By experiment, one obtains for SiO2 (amorphous, fused quartz, 273 to 1073 K) a linear thermal expansion coefficient of 0.546 10⁻⁶/K. Measurements on Ag (400 K) yield a linear thermal expansion coefficient of 20 10⁻⁶/K. By experiment, one obtains for YBa2Cu3O7 (along b, 298 to 873 K) a linear thermal expansion coefficient of 11 10⁻⁶/K. By experiment, one obtains for CaMgSi2O6 (diopside, along perpendicular to (100)) a linear thermal expansion coefficient of 6.6 10⁻⁶/K. Measurements on Al23O27N5 (ceramic, γ-AlON, 303 to 473 K) yield a linear thermal expansion coefficient of 5.8 10⁻⁶/K. By experiment, one obtains for YAlO3 (along a, 100 K) a linear thermal expansion coefficient of -1.16 10⁻⁶/K. By experiment, one obtains for Au (bonding wire) a linear thermal expansion coefficient of 14 10⁻⁶/K. Measurements on YBa2Cu3O7 (along c, 298 to 1200 K) yield a linear thermal expansion coefficient of 15 10⁻⁶/K. By experiment, one obtains for Gd (P63/mmc, α, hcp, 373 K) a linear thermal expansion coefficient of 9.4 10⁻⁶/K. Measurements on Ni (Fm-3m, fcc, 298 to 873 K) yield a linear thermal expansion coefficient of 15.5 10⁻⁶/K. By experiment, one obtains for Ba8Cu5Ge41 (Pm-3n, type-I clathrate, 150 to 300 K) a linear thermal expansion coefficient of 12.61 10⁻⁶/K. Measurements on SrCl2 (smoothed values, cast specimen, 900 K) yield a linear thermal expansion coefficient of 43.3 10⁻⁶/K. Measurements on TiB2 yield a linear thermal expansion coefficient of 7.3 10⁻⁶/K. By experiment, one obtains for TaB2 (hexagonal) a linear thermal expansion coefficient of 8.46 10⁻⁶/K. Measurements on AlAs (300 K) yield a linear thermal expansion coefficient of 4.9 10⁻⁶/K. By experiment, one obtains for Mo2B (I4/mcm, CuAl2 type) a linear thermal expansion coefficient of 5 10⁻⁶/K.